compound	linear thermal expansion coefficient (lab-measured) [10⁻⁶/K]
Al (commercial purity (2S), 293 to 373 K)	23.8
CaF2 (95 K)	7.17
HfMo2O8 (cubic, 77 to 573 K)	-4
Pt (273 to 373 K)	9
Ge	5
Mo2C (β, 298 to 773 K)	5.48
Y0.94Tm0.06AlO3 (6 at% Tm-doped YAP, along b)	5
Sn (white, along a, 200 K)	14.7